Measured properties

By experiment, one obtains for Mn7C3 (P31c, hexagonal) a unit cell of a = 13.87 Å, c = 4.53 Å.
Measurements on K5V3F14 (P4/mnc, chiolite type) yield a unit cell of a = 7.71 Å, c = 11.57 Å.
By experiment, one obtains for Ag2ZnSnS4 (pirquitasite, natural mineral) a unit cell of a = 5.786 Å, c = 10.829 Å.
By experiment, one obtains for K2Ca2(SO4)3 (Ca-langbeinite) a unit cell of a = 10.33 Å, b = 10.5 Å, c = 10.19 Å.